Experimental results

Experiment gives Mn0.99Ni0.01F2 (MnF2 doped with 1% Ni) a Néel temperature of 68.3 K.

Experiments find that CrSe1.20 has a Néel temperature of 83 K.

Experiments find that Mn0.9Cu0.1 (γ) has a Néel temperature of 400 K.

Experiment gives CaCrO3 a Néel temperature of 90 K.

Experiments find that SmBi (field along [001]; no transition seen down to 1.6 K in another study) has a Néel temperature of 9 K.

Experiments find that YMn2Ge2 has a Néel temperature of 396 K.

Experiments find that DyRh2Ge2 has a Néel temperature of 45 K.

Experiment gives NdMnO3 a Néel temperature of 67.2 K.

Experiment gives UCu2Ge2 (I4/mmm, ThCr2Si2 type, transition from ferromagnetic to antiferromagnetic) a Néel temperature of 25 K.

Experiment gives Tm0.53Lu0.47 a Néel temperature of 38 K.

Experiments find that TbFeO3 has a Néel temperature of 652 K.

Experiment gives LuFeO3 (distorted perovskite) a Néel temperature of 623 K.

Experiments find that NiO (fcc cation lattice) has a Néel temperature of 525 K.

Experiments find that Mn (γ) has a Néel temperature of 540 K.

Experiment gives CsMnF4(H2O)2 (canted antiferromagnet, weak ferromagnetism) a Néel temperature of 1.55 K.

Experiment gives CdCr2Se4 (monoclinic, NiAs-related, metastable form quenched from high pressure) a Néel temperature of 55 K.